Experimental results

[measured] (ZrO2)0.85(Y2O3)0.15 (at 633 nm, cubic): refractive index = 2.153
[measured] Al2O3 (at 656.3 nm, sapphire, along c): refractive index = 1.7573
[measured] K3MoOS3Cl (at 660 nm, orthorhombic, least principal value): refractive index = 1.875
[measured] TlBr0.42I0.58 (at 10600 nm, CsCl type): refractive index = 2.37
[measured] GeS2 (at 589 nm, greatest principal value): refractive index = 2.2
[measured] Sr2SiO4 (at 486.1 nm, middle principal value): refractive index = 1.744
[measured] CdSe (P63mc, wurtzite, average between LO phonon and gap (n infinity), along c, 298 K): refractive index = 2.5
[measured] NaBeSi3O7(OH) (at 589 nm, epididymite, middle principal value): refractive index = 1.544